## C (amorphous, film, a-C, sp2-rich sputtered 2.5 um coating on M42 tool steel, 200 nm indents)
Experimental results
nanoindentation hardness: 13.9 GPa

## C (amorphous, film, diamond-like carbon, PLD film at 14 J/cm2, about 70% sp3)
Experimental results
nanoindentation hardness: 30.2 GPa